Laboratory data

In the laboratory, Fe0.982Sn0.018 (along [100], 293 K) shows a saturation magnetostriction of 12 10⁻⁶.

According to lab measurements, MnFe2O4 (along [111], 298 K) has a saturation magnetostriction of -1 10⁻⁶.

In the laboratory, Y3Fe4.25Al0.75O12 (garnet, along [111], 300 K) shows a saturation magnetostriction of -2 10⁻⁶.

According to lab measurements, Fe2O3 (γ, 298 K) has a saturation magnetostriction of -5 10⁻⁶.